Values from experiment

As measured, BeO (ceramic, over 99% pure, 99% dense, 298 K) is found to have a thermal conductivity of 310 W/(m K).